Values from experiment

ZnO (P63mc, film, wurtzite, A1, five-layer nanocrystalline film) by measurement -> zone-centre LO phonon 578 cm⁻¹
InAs by measurement -> zone-centre LO phonon 233 cm⁻¹
InAs (F-43m, zincblende, 298 K) by measurement -> zone-centre LO phonon 237 cm⁻¹
ZnSe (F-43m, zincblende) by measurement -> zone-centre LO phonon 254 cm⁻¹
PbS (Fm-3m, galena, natural grains in sulfide ore, 298 K) by measurement -> zone-centre LO phonon 210 cm⁻¹
CdF2 (Fm-3m, fluorite, 295 K) by measurement -> zone-centre LO phonon 384 cm⁻¹
GaN (P63mc, film, wurtzite, A1, homoepitaxial) by measurement -> zone-centre LO phonon 735 cm⁻¹
KBr (90 K) by measurement -> zone-centre LO phonon 167 cm⁻¹
SiC (F-43m, film, 3C, layer on 6H-SiC substrate, weak broad peak) by measurement -> zone-centre LO phonon 979 cm⁻¹
GaN (wurtzite, A1) by measurement -> zone-centre LO phonon 737 cm⁻¹
BeO (P63mc, wurtzite (bromellite), A1) by measurement -> zone-centre LO phonon 1100 cm⁻¹
GaP by measurement -> zone-centre LO phonon 398 cm⁻¹
ZnO (film, A1, film on NiSi/Si, unannealed, 298 K) by measurement -> zone-centre LO phonon 576 cm⁻¹
SrS by measurement -> zone-centre LO phonon 282 cm⁻¹
CdTe0.9Se0.1 (local mode of Se, not main mode, 293 K) by measurement -> zone-centre LO phonon 179 cm⁻¹
ZnTe by measurement -> zone-centre LO phonon 200 cm⁻¹